Measurements on OsO4 yield a melting point of 314 K.